[lab-measured] CuGaSe2 (I-42d, chalcopyrite, 298 K): density = 5.6 g/cm³
[lab-measured] Cu2S (Aem2, chalcocite, orthorhombic, calculated from X-ray cell): density = 5.8 g/cm³
[lab-measured] Re2O5 (tetragonal): density = 7 g/cm³
[lab-measured] La2Ni7 (P63/mmc, Ce2Ni7 type, X-ray density, 293 K): density = 8.3 g/cm³
[lab-measured] CdTb2S4 (I-43d, Th3P4 type): density = 5.9 g/cm³
[lab-measured] Pb3CuO2(OH)2Cl2 (P21/m, chloroxiphite): density = 6.8 g/cm³
[lab-measured] Ba3Co2Fe24O41 (P63/mmc, Z-type hexaferrite): density = 5.3 g/cm³
[lab-measured] Pb10Te6O20(OH)14(CrO4)(H2O)5 (chromschieffelinite, orthorhombic, calculated from X-ray cell): density = 6 g/cm³
[lab-measured] ZnTe (300 K): density = 5.6 g/cm³
[lab-measured] (NH4)5Mo2Cl9(H2O) (Cmc21, X-ray density): density = 2.2 g/cm³
[lab-measured] MnS2 (Pa-3, hauerite, from X-ray cell): density = 3.5 g/cm³
[lab-measured] W5Si3 (I4/mcm, tetragonal): density = 15 g/cm³